{"formula": "P (white, representative value, 300 K)", "source": "experimental", "thermal conductivity [W/(m K)]": 0.24}
{"formula": "Ti (873 K)", "source": "experimental", "thermal conductivity [W/(m K)]": 20}
{"formula": "Zn (100 K)", "source": "experimental", "thermal conductivity [W/(m K)]": 117}
{"formula": "BeO (ceramic, sample density 2.8 g/cm3, 373 K)", "source": "experimental", "thermal conductivity [W/(m K)]": 210}